[measured] KMgCl3(H2O)6 (carnallite): unit cell = a = 9.51 Å, b = 16.02 Å, c = 22.52 Å
[measured] Mg2TiO4 (Fd-3m, spinel, quenched from 1500 C): unit cell = a = 8.445 Å